Laboratory data

ZnBr2 by measurement -> melting point 671 K
Fe2SiO4 (fayalite) by measurement -> melting point 1490 K
MgSO4 (I) by measurement -> melting point 1400 K
BaTi3O7 by measurement -> melting point 1630 K
Nd (bcc) by measurement -> melting point 1290 K
Zn4Sb3 (β, tends to decompose into ZnSb and Zn near melting) by measurement -> melting point 841 K
KH2PO4 (I-42d, tetragonal) by measurement -> melting point 525 K
Na2Si2O5 by measurement -> melting point 1140 K
Sb2S3 by measurement -> melting point 823 K
Co by measurement -> melting point 1770 K
Mg2Si (approximate) by measurement -> melting point 1360 K
NaIO3 by measurement -> melting point 690 K
Si5O4Br12 by measurement -> melting point 191 K
CO (solid I) by measurement -> melting point 68 K
Ag by measurement -> melting point 1240 K
Cr by measurement -> melting point 2180 K
GaI3 (orthorhombic) by measurement -> melting point 486 K
NpF6 (triple point) by measurement -> melting point 328 K
ZrN by measurement -> melting point 3260 K
GeSe (incongruent) by measurement -> melting point 943 K
Nb (Im-3m, bcc) by measurement -> melting point 2770 K
Be13U by measurement -> melting point 2280 K
Ba2Cs(PO3)5 (incongruent) by measurement -> melting point 993 K
HfO2 by measurement -> melting point 3080 K
Ca3Al2O6 (cubic, incongruent, approximate) by measurement -> melting point 1810 K
LaCrO3 by measurement -> melting point 2770 K
Cr by measurement -> melting point 2170 K
KHF2 (cubic) by measurement -> melting point 512 K
La2Zr2O7 (Fd-3m, pyrochlore) by measurement -> melting point 2570 K
Ca12Al14O32F2 by measurement -> melting point 1850 K
Nd2(WO4)3 (C2/c, monoclinic) by measurement -> melting point 1410 K
Li by measurement -> melting point 454 K